FePO4 (3p, C 1s reference at 285 eV, for Fe) by measurement -> core-level binding energy 57.4 eV